{"formula": "Mn1.85Cr0.15O3 (lower of two transitions)", "source": "measured", "Néel temperature [K]": 57}
{"formula": "TbFeO3 (Tb ordering, N3)", "source": "measured", "Néel temperature [K]": 3.1}
{"formula": "Mn1.6Fe0.4O3", "source": "measured", "Néel temperature [K]": 35}
{"formula": "CsNiBr3 (lower of two transitions)", "source": "measured", "Néel temperature [K]": 12}
{"formula": "Dy (α, hexagonal sites)", "source": "measured", "Néel temperature [K]": 180}
{"formula": "HoAlGa (P6/mmm, AlB2 type, upper of two listed transitions)", "source": "measured", "Néel temperature [K]": 30}
{"formula": "CoO (bulk)", "source": "measured", "Néel temperature [K]": 291}
{"formula": "Tm (hexagonal)", "source": "measured", "Néel temperature [K]": 56}
{"formula": "Er (onset of axial wave order)", "source": "measured", "Néel temperature [K]": 85}
{"formula": "NpP", "source": "measured", "Néel temperature [K]": 130}
{"formula": "Pb2Sr2TbCu3O8 (Tb sublattice ordering)", "source": "measured", "Néel temperature [K]": 5.3}
{"formula": "Fe2O3 (hematite (α))", "source": "measured", "Néel temperature [K]": 953}
{"formula": "LiNiPO4", "source": "measured", "Néel temperature [K]": 23}
{"formula": "Gd2Ti2O7 (Fd-3m, pyrochlore, approximate; upper of two zero-field transitions, partial order)", "source": "measured", "Néel temperature [K]": 0.9}
{"formula": "Er0.8Pr0.2 (polycrystal)", "source": "measured", "Néel temperature [K]": 49}
{"formula": "MnRhAs (powder)", "source": "measured", "Néel temperature [K]": 241}
{"formula": "Ni0.9Cu0.1S2 (TN1, onset of M1 order)", "source": "measured", "Néel temperature [K]": 85}
{"formula": "NdNi2B2C (approximate magnetic ordering temperature)", "source": "measured", "Néel temperature [K]": 5}
{"formula": "PbFe0.5Nb0.5O3 (perovskite)", "source": "measured", "Néel temperature [K]": 158}
{"formula": "GdS", "source": "measured", "Néel temperature [K]": 45}
{"formula": "Tb2O2S (hexagonal)", "source": "measured", "Néel temperature [K]": 7.7}
{"formula": "PrVO3 (distorted perovskite, V sublattice)", "source": "measured", "Néel temperature [K]": 135}
{"formula": "La1.5Ca0.5Co0.97Fe0.03O4 (nominal composition)", "source": "measured", "Néel temperature [K]": 45}
{"formula": "Mn0.90Cu0.10", "source": "measured", "Néel temperature [K]": 390}